Experimental results

According to lab measurements, Ni3S2 (trigonal, 298 K) has a formation enthalpy of -203 kJ/mol.

According to lab measurements, CdCO3 (298.15 K) has a formation enthalpy of -752 kJ/mol.

According to lab measurements, HfC has a formation enthalpy of -210 kJ/mol.

In the laboratory, NH4HCO3 (Pccn, teschemacherite, 298 K) shows a formation enthalpy of -852 kJ/mol.

According to lab measurements, BN (P63/mmc, hexagonal, 298 K) has a formation enthalpy of -254 kJ/mol.

In the laboratory, UBrCl3 (298.15 K) shows a formation enthalpy of -967 kJ/mol.

According to lab measurements, Tl5Te2I (298 K) has a formation enthalpy of -301 kJ/mol.

In the laboratory, As2O3 (clauderite, 298 K) shows a formation enthalpy of -655 kJ/mol.

In the laboratory, Co2TiO4 (298 K) shows a formation enthalpy of -1450 kJ/mol.

According to lab measurements, Sr(NO3)2 (298.15 K) has a formation enthalpy of -989 kJ/mol.

In the laboratory, Ca3Si2O7 (298 K) shows a formation enthalpy of -3940 kJ/mol.

According to lab measurements, CuCl (298 K) has a formation enthalpy of -135 kJ/mol.

In the laboratory, CsAlH4 shows a formation enthalpy of -165 kJ/mol.

According to lab measurements, H3PO3 (Pna21, 298 K) has a formation enthalpy of -972 kJ/mol.

In the laboratory, Ca(ClO4)2 (298.15 K) shows a formation enthalpy of -737 kJ/mol.

According to lab measurements, Au2O3 (298 K) has a formation enthalpy of -13 kJ/mol.

According to lab measurements, Ca3B2N4 (298 K) has a formation enthalpy of -1060 kJ/mol.

In the laboratory, Al6Si2O13 (298 K) shows a formation enthalpy of -6820 kJ/mol.

According to lab measurements, Li2O (298 K) has a formation enthalpy of -596 kJ/mol.

According to lab measurements, Al2Se3 (298 K) has a formation enthalpy of -543 kJ/mol.

In the laboratory, CuS (298 K) shows a formation enthalpy of -54 kJ/mol.

In the laboratory, NiP3 (Im-3, CoAs3 type, from red phosphorus) shows a formation enthalpy of -138 kJ/mol.

In the laboratory, NaClO4 (orthorhombic, 298 K) shows a formation enthalpy of -386 kJ/mol.

In the laboratory, Fe4N (298 K) shows a formation enthalpy of -12 kJ/mol.